Experimental results

When Fe (film, at 550 nm, indicative, varies with preparation) is measured, the refractive index is 2.891.
When ZrO2 (at 525 nm, approximate, for 500-550 nm) is measured, the refractive index is 2.05.
Researchers measured CaF2 (polycrystal, at 2058 nm) and found that its refractive index is 1.4236.
Researchers measured Zn2(AsO4)(OH) (at 589 nm, adamite, natural crystal from Mapimi; indices vary with composition, middle principal value) and found that its refractive index is 1.742.
When CoAl2O4 (blue light, cobalt blue pigment) is measured, the refractive index is 1.74.
When Mg(NO3)2(H2O)6 (P21/c, at 589 nm, least principal value) is measured, the refractive index is 1.344.
Researchers measured Ca2Mg5Si8O22(OH)2 (at 589 nm, tremolite, greatest principal value) and found that its refractive index is 1.625.
When HIO3 (at 640 nm, α, middle principal value, 293 K) is measured, the refractive index is 1.9589.
Researchers measured ZnS (at 10600 nm, cubic, 298 K) and found that its refractive index is 2.2.
Researchers measured NaAlSi3O8 (albite, natural, Ab99.5 An0.5, middle principal value) and found that its refractive index is 1.5323.
Researchers measured Al2(PO4)F2(OH)(H2O)7 (Fddd, at 589 nm, fluellite, natural, Pleystein, least principal value) and found that its refractive index is 1.489.
When Ca(UO2)3(PO4)2(OH)2(H2O)6 (at 589 nm, phosphuranylite) is measured, the refractive index is 1.71.
Researchers measured LiF (Fm-3m, at 589 nm, NaCl structure, 298 K) and found that its refractive index is 1.3917.
When Cu(UO2)2(SO4)2(OH)2(H2O)6 (at 589 nm, johannite, Colorado specimen, least principal value) is measured, the refractive index is 1.577.
Researchers measured LiNbO3 (R3c, at 633 nm, near-stoichiometric, along c) and found that its refractive index is 2.19.
Researchers measured GaP (at 10000 nm, n-type) and found that its refractive index is 2.91.